Experimental results

composition	core-level binding energy (measured) [eV]
In2O3 (3d5/2, for In)	445.2
CuSe (2p3/2, for Cu)	932